{"formula": "HgBi2S4 (grumiplucite)", "source": "lab-measured", "monoclinic angle β [°]": 118}
{"formula": "Ba0.97Eu0.03Lu2Si3O10 (powder, BaGd2Si3O10 type, 295 K)", "source": "lab-measured", "monoclinic angle β [°]": 107}
{"formula": "K2Ca(Cu3O)2(AsO4)4 (shchurovskyite)", "source": "lab-measured", "monoclinic angle β [°]": 93}
{"formula": "ZnV2O6 (nanowires)", "source": "lab-measured", "monoclinic angle β [°]": 112}
{"formula": "Ni50.6Mn28.8Ga20.6 (polycrystal, 7M martensite, as-spun fibre, 263 K)", "source": "lab-measured", "monoclinic angle β [°]": 93}
{"formula": "Mg9(SiO4)4F2 (clinohumite, monoclinic)", "source": "lab-measured", "monoclinic angle β [°]": 101}
{"formula": "Cs(UO2)(NbO4)", "source": "lab-measured", "monoclinic angle β [°]": 105}
{"formula": "K2Mg(SO4)2(H2O)4 (leonite)", "source": "lab-measured", "monoclinic angle β [°]": 95}
{"formula": "(NH4)4PaF8", "source": "lab-measured", "monoclinic angle β [°]": 117}
{"formula": "Ga(B2P2O7(OH)5) (monoclinic)", "source": "lab-measured", "monoclinic angle β [°]": 109}
{"formula": "MgSO4(H2O)6 (hexahydrite, monoclinic)", "source": "lab-measured", "monoclinic angle β [°]": 98}
{"formula": "Fe2(OH)3Br (botallackite type)", "source": "lab-measured", "monoclinic angle β [°]": 91}
{"formula": "Nb1.1Se2I2 (monoclinic)", "source": "lab-measured", "monoclinic angle β [°]": 100}
{"formula": "AsS (realgar)", "source": "lab-measured", "monoclinic angle β [°]": 107}
{"formula": "HBO2 (clinometaborite)", "source": "lab-measured", "monoclinic angle β [°]": 93}
{"formula": "K0.14Na0.78Ca1.58Fe0.63Mg3.43Al2.37Cr0.02Ti0.05Si6.61O22(OH)2 (powder, amphibole, natural crystal, microprobe composition)", "source": "lab-measured", "monoclinic angle β [°]": 105}
{"formula": "NaAl2AlSi3O10(OH)2 (paragonite, 2M1 mica, monoclinic)", "source": "lab-measured", "monoclinic angle β [°]": 95}
{"formula": "Bi2Ni3Se2 (Bi2Ni3S2 type (parkerite))", "source": "lab-measured", "monoclinic angle β [°]": 133}
{"formula": "Pb9As13S28 (liveingite, monoclinic)", "source": "lab-measured", "monoclinic angle β [°]": 90}
{"formula": "Cs8Cu2GeSe14 (monoclinic)", "source": "lab-measured", "monoclinic angle β [°]": 114}
{"formula": "ErCs(PO3)4 (type IV)", "source": "lab-measured", "monoclinic angle β [°]": 106}
{"formula": "CaB3O4(OH)3(H2O) (colemanite, 298 K)", "source": "lab-measured", "monoclinic angle β [°]": 110}
{"formula": "Na2Al2As3 (monoclinic)", "source": "lab-measured", "monoclinic angle β [°]": 90}
{"formula": "CaMnBr4(H2O)8", "source": "lab-measured", "monoclinic angle β [°]": 113}
{"formula": "FeSbS (gudmundite, monoclinic)", "source": "lab-measured", "monoclinic angle β [°]": 90}
{"formula": "Ag15Pb6Sb21Bi18S72 (clino-oscarkempffite, monoclinic)", "source": "lab-measured", "monoclinic angle β [°]": 96}
{"formula": "NaSr2CrF8", "source": "lab-measured", "monoclinic angle β [°]": 112}
{"formula": "Li2TiO3 (ceramic, β, biphasic sample, nominal 90 mol% Li2TiO3 in Li4SiO4)", "source": "lab-measured", "monoclinic angle β [°]": 100}
{"formula": "Cd2Mn3O8", "source": "lab-measured", "monoclinic angle β [°]": 110}
{"formula": "Ca6.4(H0.6Si2O7)2(OH)2 (killalaite)", "source": "lab-measured", "monoclinic angle β [°]": 98}
{"formula": "ErP5O14 (type II)", "source": "lab-measured", "monoclinic angle β [°]": 91}
{"formula": "Co3(AsO4)2(H2O)8 (erythrite)", "source": "lab-measured", "monoclinic angle β [°]": 102}